NdB4 by measurement -> magnetic order antiferromagnetic
Fe0.37Co0.52Cr0.11 (cubic) by measurement -> magnetic order ferromagnetic